Experimental results

YAl3(BO3)4 (R32, at 1064 nm, along c) | lab-measured | refractive index 1.6869
BeO (ceramic, at 2.5e+06 nm) | lab-measured | refractive index 2.583
Rb2Zn(SO4)2(H2O)6 (at 434 nm, monoclinic, middle principal value) | lab-measured | refractive index 1.498
BaSO4 (at 589 nm, baryte, greatest principal value) | lab-measured | refractive index 1.648
KH2PO4 (at 300 nm, tetragonal, in the basal plane, 298 K) | lab-measured | refractive index 1.545
Re (at 488 nm, in the basal plane) | lab-measured | refractive index 3.96
PbSO4 (at 486.1 nm, anglesite, F line, greatest principal value, 293 K) | lab-measured | refractive index 1.9126
Zn2Fe(PO4)2(H2O)4 (at 589 nm, phosphophyllite, greatest principal value) | lab-measured | refractive index 1.62
PbTe (long-wavelength limit, n infinity) | lab-measured | refractive index 5.73
S (at 589 nm, middle principal value, 298 K) | lab-measured | refractive index 2.038
Ca2MgAl2BSi4O15(OH) (at 589 nm, magnesioaxinite, triclinic) | lab-measured | refractive index 1.66
K3Cu3FeO2(SO4)4 (at 589 nm, middle principal value) | lab-measured | refractive index 1.55
Pt (film, at 444 nm) | lab-measured | refractive index 1.939
YAl3(BO3)4 (at 656.3 nm, Nd-doped (NYAB), in the basal plane) | lab-measured | refractive index 1.7728
Cs0.7Na0.3AlSi2O6(H2O)0.3 (Ia-3d, at 589 nm, pollucite) | lab-measured | refractive index 1.52
Fe3(PO4)2(OH)3(H2O)5 (at 589 nm, ferristrunzite, least principal value) | lab-measured | refractive index 1.664
Zn5AgInS7 (at 532 nm, hexagonal, along c) | lab-measured | refractive index 2.5
Ca(UO2)2(PO4)2(H2O)10.5 (at 589 nm, autunite, natural mineral, water content 10-12 H2O, anomalously biaxial, least principal value) | lab-measured | refractive index 1.553
Ca2P2O7 (at 589 nm, along c) | lab-measured | refractive index 1.628
Ge | lab-measured | refractive index 4.3
Y3Al5O12 (at 632.8 nm, Pr3+-doped, 298 K) | lab-measured | refractive index 1.823
ZnO (average index) | lab-measured | refractive index 2.01
ZnSe (at 1400 nm, CVD material, 298 K) | lab-measured | refractive index 2.4609
Te (film, at 6000 nm, thermally evaporated) | lab-measured | refractive index 4.9